Measured properties

- Ag (polycrystal, calculated from measured polycrystalline elastic constants, elastic): Debye temperature (experimental) 215 K
- Au (room temperature fit, calorimetric, 298 K): Debye temperature (experimental) 170 K
- La1.8Sr0.2CuO4 (recalculated for seven atoms per formula; oxygen content 4-y, calorimetric): Debye temperature (experimental) 356 K
- Hf (P63/mmc, hcp, from specific heat between θ/2 and θ, calorimetric): Debye temperature (experimental) 210 K
- V (mostly from very low temperature heat capacity, calorimetric): Debye temperature (experimental) 380 K
- V (elastic): Debye temperature (experimental) 397 K
- TiO2 (300 K): Debye temperature (experimental) 557 K
- SiC (53 to 73 K): Debye temperature (experimental) 913 K
- CuGaS2 (I-42d, limit T to 0 K): Debye temperature (experimental) 356 K
- NaCl (from room-temperature elastic constants, elastic, 298 K): Debye temperature (experimental) 306 K
- Li (hcp, deduced assuming 50% hcp phase after cooling, calorimetric, 60 K): Debye temperature (experimental) 390 K
- Ag (cubic, elastic, 0 K): Debye temperature (experimental) 226 K
- V3Ga0.9Sn0.1 (Pm-3n, beta-W, Sn site, from high-temperature recoil-free fraction slope): Debye temperature (experimental) 269 K
- N2 (solid, from heat capacity at 10-20 K, low-temperature modification, calorimetric): Debye temperature (experimental) 68 K
- Re (from data near half the Debye temperature, calorimetric): Debye temperature (experimental) 300 K
- Al64.5Cu20Ru15Si0.5 (icosahedral quasicrystal, Mackay-type, calorimetric): Debye temperature (experimental) 445 K
- Mo0.9Re0.1 (Im-3m, bcc, calorimetric): Debye temperature (experimental) 440 K
- C (diamond, approximate): Debye temperature (experimental) 1860 K
- Ba8Cu4.5Si41.5 (Pm-3n, clathrate type-I, from fit to thermal expansion): Debye temperature (experimental) 287 K
- C (Fd-3m, diamond, Debye fit to specific heat over the temperature range, calorimetric, 30 to 1169 K): Debye temperature (experimental) 1860 K
- TiB2: Debye temperature (experimental) 1020 K
- ZnO: Debye temperature (experimental) 416 K
- InSb (F-43m, zincblende, referred to 0 K, elastic, 0 K): Debye temperature (experimental) 202 K
- Ba (Debye fit near T = 0.3 theta, calorimetric): Debye temperature (experimental) 110 K